Reported measurements

In the laboratory, ZnO (film, type-II, n-ZnO/p-ZnTe heterojunction, with ZnTe, ZnTe's edge is higher) shows a size of the conduction band offset of 1.8 eV.
In the laboratory, GaP ((110) face, amorphous Ge on GaP(110), with Ge, GaP's edge is higher) shows a size of the conduction band offset of 0.77 eV.
According to lab measurements, Al2O3 (film, MBD and ECR plasma oxidation Al2O3, with Al0.3Ga0.7N) has a size of the conduction band offset of 2.1 eV.
According to lab measurements, SiO2 (amorphous, film, thermally grown oxide on silicon, with Si, SiO2's edge is higher) has a size of the conduction band offset of 3.23 eV.